Reported measurements

As measured, Fe5C2 (along c, 96 to 301 K) is found to have a linear thermal expansion coefficient of 5.6 10⁻⁶/K.
As measured, C (Fd-3m, diamond, 293 K) is found to have a linear thermal expansion coefficient of 0.852 10⁻⁶/K.
As measured, Se (along c, 293 K) is found to have a linear thermal expansion coefficient of -3.8 10⁻⁶/K.
As measured, Sn (along c, 293 K) is found to have a linear thermal expansion coefficient of 30 10⁻⁶/K.
As measured, SiC (ceramic, hot pressed, approximate) is found to have a linear thermal expansion coefficient of 4 10⁻⁶/K.
Y2Mo3O12 (Pbcn, orthorhombic, 403 to 1173 K) was studied experimentally, and its linear thermal expansion coefficient equals -12.6 10⁻⁶/K.
Sn (α) was studied experimentally, and its linear thermal expansion coefficient equals 5.3 10⁻⁶/K.
Be (polycrystal, grade O-30H) was studied experimentally, and its linear thermal expansion coefficient equals 11.46 10⁻⁶/K.